Laboratory data

CdS (greenockite, clamped, along c) was studied experimentally, and its static permittivity equals 9.53.

As measured, MnWO4 (eps33 component, 5-500 kHz, 298 K) is found to have a static permittivity of 16.5.

As measured, Ca0.75La0.25Ti0.75Al0.25O3 (ceramic, microwave) is found to have a static permittivity of 47.

CaTiO3 (300 K) was studied experimentally, and its static permittivity equals 180.

Ba2YSbO6 (cubic) was studied experimentally, and its static permittivity equals 25.

BeO was studied experimentally, and its static permittivity equals 6.9.

Be3Al2Si6O18 (beryl, at 10 kHz, in the basal plane, 298 K) was studied experimentally, and its static permittivity equals 7.02.

As measured, Ba2DyNbO6 (Fm-3m, at 1 MHz) is found to have a static permittivity of 29.